composition, source, activation energy of diffusion [kJ/mol]
"Mg (polycrystal, for Ni, 673 to 873 K)", measured, 96
"Be (for Be, 838 to 1338 K)", measured, 157